Laboratory data

compound & method & thermal conductivity [W/(m K)] \\
\hline
CaCO3 (R-3c, calcite, along c, 273 K) & experiment & 5.39 \\
BeO (highest-purity specimen, 100 K) & experiment & 1490 \\
BeO & experiment & 251.2 \\
Si3N4 (ceramic, sintered at 1900 C for 60 h, slowly cooled) & experiment & 177 \\
Cu & experiment & 392.9 \\
WC & experiment & 110 \\
Be2C (ceramic, hot-pressed or sintered, 293 to 697 K) & experiment & 20.9 \\
Zn0.97Ni0.03O (P63mc, wurtzite, liquid route synthesis, 1000 K) & experiment & 6.5 \\
As (smoothed by polynomial fit in temperature, 298 K) & experiment & 50.739 \\
Cu (polycrystal, 99.99% oxygen-free copper, as-manufactured rod, 293 K) & experiment & 393 \\
Fe (Armco iron, 99.75% pure, 1500 K) & experiment & 31 \\
UO2 (373 K) & experiment & 9.2 \\
Ni0.889Cr0.111 (composition read as wt%, 673 K) & experiment & 24.8 \\
Sn24P19.3Br2I6 (cationic clathrate, total) & experiment & 0.5 \\
ZrN (473 K) & experiment & 13.8 \\
Au (high purity, 293 K) & experiment & 318 \\
GaAs (resistivity 1e8 ohm cm) & experiment & 46 \\
Al2O3 (ceramic, typical structural ceramic, 298 K) & experiment & 27.2 \\
SiO2 (quartz, in the basal plane, 343 K) & experiment & 5.4 \\
MnSi (800 K) & experiment & 12.3 \\
Pd0.603Ag0.397 & experiment & 29 \\
Pb (150 K) & experiment & 38 \\
Sm2Zr2O7 (1373 K) & experiment & 1.5 \\
Hf (293 K) & experiment & 23.1 \\
S (monoclinic, 373 K) & experiment & 0.159 \\
S (293 K) & experiment & 0.26 \\
Si3N4 (ceramic, engineering ceramic, density 3.1 g/cm3) & experiment & 33 \\
KCl (194 K) & experiment & 10 \\
SiO2 (amorphous, film, plasma-enhanced CVD, 298 K) & experiment & 1.4 \\
ZrB2 (hexagonal) & experiment & 127 \\
Tl (pure, 273.15 K) & experiment & 51.172 \\
Hf (polycrystal, α, 300 K) & experiment & 23.5 \\